Experimental results

composition & method & density [g/cm³] \\
\hline
BrF4Sb2F11 (monoclinic, calculated from X-ray cell) & experiment & 3.72 \\
PbF2 (Pnma, orthorhombic) & experiment & 8.37 \\
Ag8SiSe6 (cubic, directly measured, not X-ray, 298 K) & experiment & 6.95 \\
GaCl2 & experiment & 2.7 \\
LaPO4(H2O)0.5 (hexagonal LaPO4.1/2H2O type, X-ray density from lattice constants) & experiment & 4.28 \\
Cu5HoS4 (hexagonal Cu5RTe4 type) & experiment & 5.5 \\
HgTe (F-43m, sphalerite) & experiment & 8.17 \\
MnSO4(H2O)5 (jokokuite) & experiment & 2.03 \\
Al2SiO5 (orthorhombic) & experiment & 3.21 \\
MoS2 (molybdenite) & experiment & 5.06 \\
CuPbAsO4OH (Pnma, duftite, from lattice constants) & experiment & 6.49 \\
CuGaS2 (gallite, calculated from crystal cell) & experiment & 4.4 \\
Ag2Te (II, cubic, 523 K) & experiment & 7.986 \\
UO3 (P-3m1, UO3(I), hexagonal, calculated from X-ray cell) & experiment & 8.34 \\
Mg4(CO3)3(OH)2(H2O)3 (hydromagnesite, given as specific gravity) & experiment & 2.16 \\
Mo & experiment & 10.3 \\
Co (298 K) & experiment & 8.902 \\
Gd (α, hexagonal, 293 K) & experiment & 7.895 \\
Nb5Si3 (I4/mcm, α, Cr5B3 type) & experiment & 7.104 \\
ZnSe (Irtran 4 material, 298 K) & experiment & 5.27 \\
C (graphite, 293 K) & experiment & 2.256 \\
ZrTe2 (P-3m1) & experiment & 6.38 \\
KTiOAsO4 & experiment & 3.454 \\
ReP2 & experiment & 8.33 \\